Measured properties

formula, source, unit cell
NdCo4B4 (298 K), lab-measured, a = 7.07 Å
MoSi2 (C20), lab-measured, "a = 3.21 Å, c = 7.88 Å"
"Mo3Si (Pm-3n, Cr3Si type)", lab-measured, a = 4.893 Å
"UN1.75 (Ia-3, Mn2O3 type)", lab-measured, a = 10.58 Å
GdB4 (tetragonal), lab-measured, "a = 7.144 Å, c = 4.048 Å"
Fe4N (γ′), lab-measured, a = 3.8 Å
"Rb2VF6 (P63mc, hexagonal K2MnF6 type)", lab-measured, "a = 5.95 Å, c = 9.58 Å"
"Sc5Rh4Si10 (P4/mbm, Sc5Co4Si10 type)", lab-measured, a = 12.33 Å
"GdB2 (P6/mmm, AlB2 type, high-pressure synthesis)", lab-measured, "a = 3.315 Å, c = 3.936 Å"
"Lu2O2Bi (I4/mmm, polycrystal, ThCr2Si2 type, near-ideal composition, 99.3 mol% pure)", lab-measured, "a = 3.808 Å, c = 13.056 Å"
"PbO2 (α, scrutinyite)", lab-measured, "a = 4.937 Å, b = 5.939 Å, c = 5.486 Å"
"K0.62Na0.28Fe0.30Mg2.00Al1.76Cr0.11Ti0.06Si2.67O10(OH)2 (powder, phlogopite, natural crystal, microprobe composition)", lab-measured, "a = 5.31 Å, b = 9.29 Å, c = 20.44 Å"
Pb4(SO4)(CO3)2(OH)2 (leadhillite), lab-measured, "a = 9.11 Å, b = 20.82 Å, c = 11.59 Å"
EuSe, lab-measured, a = 6.2 Å
"Cs4O6 (I-43d, powder, 300 K)", lab-measured, a = 9.846 Å
Ca2Fe2O5, lab-measured, "b = 14.769 Å, c = 5.598 Å"
"Li2MgGeSe4 (orthorhombic, 153 K)", lab-measured, "a = 8.296 Å, b = 7.007 Å, c = 6.612 Å"
"Tb (P63/mmc, α, hcp, 298 K)", lab-measured, "a = 3.605 Å, c = 5.697 Å"
Co4Hf2P3 (hP36), lab-measured, "a = 12.056 Å, c = 3.625 Å"
"Mg3(PO4)2B2O3(H2O)8 (lüneburgite, monoclinic)", lab-measured, "a = 10.1 Å, b = 7.62 Å, c = 9.81 Å"
"Cd3N2 (Ia-3, anti-bixbyite type)", lab-measured, a = 10.81 Å
Ce1.5Er0.5PbSi2S8 (trigonal), lab-measured, "a = 8.965 Å, c = 26.584 Å"
"Na2Th(WO4)3 (monoclinic, monoclinic cell, symmetry tentative)", lab-measured, "a = 15.88 Å, b = 11.57 Å, c = 15.85 Å"
Cd(NH4)2(PO3)4, lab-measured, "a = 11.34 Å, b = 13.2 Å, c = 7.879 Å"
Pu2O2Te (tetragonal), lab-measured, "a = 6.33 Å, c = 11.66 Å"
"LiGeCrO4 (Fd-3m, spinel)", lab-measured, a = 8.2 Å
(UO2)2SiO4(H2O) (soddyite), lab-measured, "a = 8.32 Å, b = 11.21 Å, c = 18.71 Å"
"YbIn2Se4 (orthorhombic, subcell)", lab-measured, "a = 10.8 Å, b = 10.94 Å, c = 6.36 Å"
CaUO3 (orthorhombic perovskite), lab-measured, "a = 5.78 Å, b = 8.29 Å, c = 5.97 Å"
BaCdGeSe4 (orthorhombic), lab-measured, "a = 22.167 Å, b = 22.768 Å, c = 13.303 Å"
"MnNiZr (Fd-3m, MgCu2 type)", lab-measured, a = 7.07 Å
"Ca7.30Co2.70(PO4)6F2 (P63/m, apatite)", lab-measured, "a = 9.347 Å, c = 6.833 Å"